Measurements on GaP ((110) face, 4 Å Si deposited on cleaved GaP(110), with Si, Si's edge is higher) yield a size of the valence band offset of 0.6 eV.
By experiment, one obtains for Sc2O3 (film, pulsed laser deposited film, with GaN, GaN's edge is higher) a size of the valence band offset of 0.8 eV.
Measurements on CdTe (zincblende, heavy hole, strained quantum well, approximate, with MnTe, CdTe's edge is higher) yield a size of the valence band offset of 0.34 eV.
By experiment, one obtains for InN (with AlN, InN's edge is higher) a size of the valence band offset of 1.32 eV.